Task: give the experimental result for CaSiO3 (parawollastonite, 298 K).
Answer: density 2.9 g/cm³

Task: give the experimental result for Ca2SiO4 (monoclinic (I)).
Answer: density 3.3 g/cm³

Task: give the experimental result for Dy (Cmcm, α′ orthorhombic (α′Dy type), 86 K).
Answer: density 8.6 g/cm³

Task: give the experimental result for Mo13Ge23 (P-4n2, modified TiSi2 type).
Answer: density 8.6 g/cm³